Values from experiment

By experiment, one obtains for BeAlSiO4(OH) (euclase, 100 g load) a Vickers hardness of 1310 kgf/mm².
By experiment, one obtains for HfN (bulk) a Vickers hardness of 1600 kgf/mm².
Measurements on Os (P63/mmc, hcp, annealed) yield a Vickers hardness of 300 kgf/mm².
By experiment, one obtains for WC (simple hexagonal) a Vickers hardness of 1730 kgf/mm².
Measurements on Cr (annealed) yield a Vickers hardness of 110 kgf/mm².
By experiment, one obtains for ZnO (oxide of zinc) a Vickers hardness of 200 kgf/mm².
Measurements on Ta5Si3 yield a Vickers hardness of 1500 kgf/mm².
Measurements on Mg (polycrystal, hot-extruded, 0.78% porosity) yield a Vickers hardness of 54 kgf/mm².
By experiment, one obtains for LiF (Fm-3m, NaCl structure, 293 K) a Vickers hardness of 120 kgf/mm².
Measurements on Nb2Be17 (2.5 kg load, 298 K) yield a Vickers hardness of 1000 kgf/mm².
By experiment, one obtains for Cr (film, hard bright chromium plate) a Vickers hardness of 1000 kgf/mm².
By experiment, one obtains for Mg2Al4Si5O18 (cordierite) a Vickers hardness of 835.6 kgf/mm².
Measurements on BeO (hexagonal, typical literature value) yield a Vickers hardness of 1130 kgf/mm².
By experiment, one obtains for SiC (approximate) a Vickers hardness of 3500 kgf/mm².
Measurements on U (polycrystal, α, fine-grain, 300 K) yield a Vickers hardness of 250 kgf/mm².
Measurements on AlF3(H2O)3 (P4/n, rosenbergite, 15 g load) yield a Vickers hardness of 103 kgf/mm².
By experiment, one obtains for Fe2O3 a Vickers hardness of 1100 kgf/mm².
By experiment, one obtains for Lu (P63/mmc, hcp) a Vickers hardness of 77 kgf/mm².
Measurements on SiO2 (amorphous, fused silica) yield a Vickers hardness of 908 kgf/mm².
Measurements on Mg yield a Vickers hardness of 50 kgf/mm².
Measurements on Ta3B4 yield a Vickers hardness of 3350 kgf/mm².
Measurements on Hf yield a Vickers hardness of 160 kgf/mm².
By experiment, one obtains for Mo0.952Hf0.048 (186 K) a Vickers hardness of 355 kgf/mm².
By experiment, one obtains for Ag3Sb (dyscrasite, natural mineral, mean) a Vickers hardness of 167 kgf/mm².
Measurements on AsS (realgar, natural mineral, mean) yield a Vickers hardness of 56 kgf/mm².
By experiment, one obtains for ZrC (fcc, HV0.05) a Vickers hardness of 2800 kgf/mm².
Measurements on Cr1.5Fe0.2 (Pm-3m, ferchromide, 100 g load) yield a Vickers hardness of 900 kgf/mm².
Measurements on Pt0.823Ti0.177 (solution treated at 1000 C, 5 wt% Ti) yield a Vickers hardness of 420 kgf/mm².
Measurements on Mg (polycrystal, microhardness, hot extruded at 350 C, 99.5% purity) yield a Vickers hardness of 47.2 kgf/mm².
Measurements on NiTi2 (face-centered cubic) yield a Vickers hardness of 700 kgf/mm².
By experiment, one obtains for Al2O3 (R-3c, corundum) a Vickers hardness of 2000 kgf/mm².
By experiment, one obtains for SiC a Vickers hardness of 3700 kgf/mm².